Values from experiment

## Mn (value at 0 K)
Experimental results
work function: 4 eV

## W ((112) face)
Experimental results
work function: 4.5 eV

## W (Im-3m, (110) face, bcc)
Experimental results
work function: 5.3 eV

## Cu (clean surface in vacuum, average value)
Experimental results
work function: 4.4 eV